Reported measurements

By experiment, one obtains for SiC (whisker, typical value, printed as relative density) a density of 3.2 g/cm³.